Experimental results

C (Fd-3m, film, diamond, CVD film, 300 K) was studied experimentally, and its linear thermal expansion coefficient equals 1 10⁻⁶/K.
As measured, (ZrO2)0.97(Y2O3)0.03 (ceramic, tetragonal, hot isostatically pressed) is found to have a linear thermal expansion coefficient of 10 10⁻⁶/K.
As measured, TaSi2 (298 K) is found to have a linear thermal expansion coefficient of 8.8 10⁻⁶/K.
As measured, Gd (8 K) is found to have a linear thermal expansion coefficient of -0.039 10⁻⁶/K.
AlN (P63mc, powder, wurtzite, along c) was studied experimentally, and its linear thermal expansion coefficient equals 3.4 10⁻⁶/K.
As measured, Be3Al2Si6O18 (P6/mcc, beryl, in the basal plane, 293 to 473 K) is found to have a linear thermal expansion coefficient of 3 10⁻⁶/K.
As measured, NbC0.99 (Fm-3m, B1, 298 K) is found to have a linear thermal expansion coefficient of 6.6 10⁻⁶/K.
As measured, SrTiO3 is found to have a linear thermal expansion coefficient of 9.4 10⁻⁶/K.
LiCaAlF6 (P-31c, Cr-doped, along c, 298 K) was studied experimentally, and its linear thermal expansion coefficient equals 4 10⁻⁶/K.
As measured, Ti (polycrystal, commercially pure) is found to have a linear thermal expansion coefficient of 9.7 10⁻⁶/K.
As measured, Pb (room temperature or 0-100 C mean) is found to have a linear thermal expansion coefficient of 29 10⁻⁶/K.
As measured, Nb (at STP) is found to have a linear thermal expansion coefficient of 7 10⁻⁶/K.
As measured, SiC (β) is found to have a linear thermal expansion coefficient of 3.8 10⁻⁶/K.
As measured, Re (293 to 773 K) is found to have a linear thermal expansion coefficient of 6.7 10⁻⁶/K.
Al2O3 (298 K) was studied experimentally, and its linear thermal expansion coefficient equals 6.7 10⁻⁶/K.
Rh (powder, 508 K) was studied experimentally, and its linear thermal expansion coefficient equals 9 10⁻⁶/K.
As measured, Sc (along c, 600 K) is found to have a linear thermal expansion coefficient of 15 10⁻⁶/K.
InAs (F-43m, zincblende) was studied experimentally, and its linear thermal expansion coefficient equals 5.2 10⁻⁶/K.
As measured, (Al2O3)0.626(SiO2)0.374 (ceramic, mullite, sintered, 74 wt% Al2O3, 303 to 673 K) is found to have a linear thermal expansion coefficient of 4 10⁻⁶/K.
As measured, Al (99.999% purity, 293 K) is found to have a linear thermal expansion coefficient of 23 10⁻⁶/K.
SrTiO3 was studied experimentally, and its linear thermal expansion coefficient equals 9.4 10⁻⁶/K.
Mg2Al4Si4.55Ge0.45O18 (hexagonal cordierite (indialite structure), along a, 298 to 1083 K) was studied experimentally, and its linear thermal expansion coefficient equals 2.5 10⁻⁶/K.
LiAlSiO4 (eucryptite, along a) was studied experimentally, and its linear thermal expansion coefficient equals 9.2 10⁻⁶/K.
As measured, PbSe (298 K) is found to have a linear thermal expansion coefficient of 19 10⁻⁶/K.
Si3N4 (ceramic, 273 to 1073 K) was studied experimentally, and its linear thermal expansion coefficient equals 2.9 10⁻⁶/K.
As measured, Al2O3 (in the basal plane, 773 K) is found to have a linear thermal expansion coefficient of 8.4 10⁻⁶/K.
As measured, Ru (along c, 200 K) is found to have a linear thermal expansion coefficient of 7 10⁻⁶/K.
C (Fd-3m, diamond, gem-quality, 300 K) was studied experimentally, and its linear thermal expansion coefficient equals 1 10⁻⁶/K.
As measured, NaFe4Sb12 (filled skutterudite) is found to have a linear thermal expansion coefficient of 11 10⁻⁶/K.
As measured, SiC (wurtzite) is found to have a linear thermal expansion coefficient of 2.9 10⁻⁶/K.
As measured, Dy (along a, 600 K) is found to have a linear thermal expansion coefficient of 6.1 10⁻⁶/K.
As measured, MgAl2O4 (Fd-3m, spinel, 273 to 1473 K) is found to have a linear thermal expansion coefficient of 8.9 10⁻⁶/K.